Values from experiment

Q: What solid solubility has been measured for SiO2 (amorphous, film, equilibrium with oxidising gas, for H2O, 1373 K)?
A: 3e+19 per cm³.

Q: What solid solubility has been measured for Si (intrinsic at diffusion temperature, for Cu, 773 K)?
A: 1.2e+14 per cm³.

Task: give the experimental result for SiC (epitaxial growth on (0001), for B, 2573 K).
Answer: solid solubility 1.5e+20 per cm³

Q: What solid solubility has been measured for SiC (P63mc, 6H, maximum, above 2500 C, for Cu)?
A: 1.2e+17 per cm³.

Q: What solid solubility has been measured for Ge (maximum (retrograde), equilibrium, for Al)?
A: 4e+20 per cm³.

Q: What solid solubility has been measured for CdTe (total Au, Au-saturated anneal at Cd pressure 2.5 atm, for Au, 1173 K)?
A: 3.2e+19 per cm³.

Q: What solid solubility has been measured for GaAs (maximum, for Tm, 1423 K)?
A: 4e+17 per cm³.

Q: What solid solubility has been measured for Si (maximum, for C)?
A: 5e+17 per cm³.

Task: give the experimental result for Ge (for In, 1073 K).
Answer: solid solubility 1.3e+19 per cm³

Q: What solid solubility has been measured for Si (maximum, for B)?
A: 6e+20 per cm³.

Q: What solid solubility has been measured for SiC (maximum, doped during sublimation growth, for Ho)?
A: 6e+16 per cm³.

Q: What solid solubility has been measured for Si (for Sb)?
A: 7e+19 per cm³.

Task: give the experimental result for Si (for Zn, 1373 K).
Answer: solid solubility 2.3e+16 per cm³

Task: give the experimental result for Ge (maximum, for Ga, 943 K).
Answer: solid solubility 4.9e+20 per cm³

Task: give the experimental result for Si (maximum, for Au, 1573 K).
Answer: solid solubility 1.2e+17 per cm³

Task: give the experimental result for SiO2 (amorphous, film, equilibrium with oxidising gas, for O2, 1373 K).
Answer: solid solubility 5e+16 per cm³